[measured] CdTe (film, within transparency range): refractive index = 2.69
[measured] Si: refractive index = 3.455
[measured] Ni (at 990 nm): refractive index = 2.8
[measured] MgFe2(PO4)2(OH)2(H2O)8 (P-1, at 589 nm, ushkovite, greatest principal value): refractive index = 1.67
[measured] Ge (Fd-3m, at 2000 nm, diamond structure): refractive index = 4.104
[measured] ThO2 (at 550 nm, probably evaporated film): refractive index = 1.8
[measured] (NH4)5Fe3(SO4)6O(H2O)7 (P-1, at 589 nm, carlsonite, greatest principal value): refractive index = 1.591
[measured] BaSi2O5 (at 589 nm, β-sanbornite, triclinic, middle principal value): refractive index = 1.616